Laboratory data

- TiB2 (ceramic, hot-pressed at 1800 C, >97% dense, 9.8 N load, 1173 K): Vickers hardness (measured) 8.2 GPa
- NbC (ceramic, 1 kg load, 95% dense): Vickers hardness (measured) 19.7 GPa
- Ca5(PO4)3F (apatite): Vickers hardness (measured) 6.1 GPa
- Al2O3 (R-3c, corundum): Vickers hardness (measured) 19 GPa